{"formula": "Ce2Fe14BH3.7 (P42/mnm, 8j2 site, for Fe, 30 K)", "source": "experimental", "ordered moment [μB]": 2.5}
{"formula": "Mn(OH)2 (P-3m1, trigonal, for Mn, 4.2 K)", "source": "experimental", "ordered moment [μB]": 4.9}